Measurements on MnSn(OH)6 (Pn-3, powder) yield a unit cell of a = 7.892 Å. Measurements on Ni3Al (Pm-3m, polycrystal, L12) yield a unit cell of a = 3.567 Å. Measurements on MgF2 (tetragonal, 298 K) yield a unit cell of a = 4.63 Å, c = 3.05 Å. By experiment, one obtains for CsSm2Ti2TaO10 (P4/mmm, Dion-Jacobson) a unit cell of a = 3.82 Å, c = 15.237 Å. Measurements on Sb (R-3m, α, average of several determinations, 298 K) yield a unit cell of a = 4.308 Å, c = 11.274 Å. By experiment, one obtains for Ag0.72Dy3SiSe7 (hexagonal) a unit cell of a = 10.332 Å, c = 5.949 Å. By experiment, one obtains for CuSmS2 (monoclinic, unique axis c) a unit cell of b = 6.79 Å, c = 7.1 Å. Measurements on HgAl2Se4 (defect chalcopyrite) yield a unit cell of a = 5.696 Å.